[measured] SrBa7Al16Si30 (1e+21 carriers per cm³, 298 K): Seebeck coefficient = -30 μV/K
[measured] C (graphite, recrystallized pyrolytic graphite, type B, along c, 298 K): Seebeck coefficient = -0.84 μV/K
[measured] Fe (older Pb reference scale, 80 K): Seebeck coefficient = 12 μV/K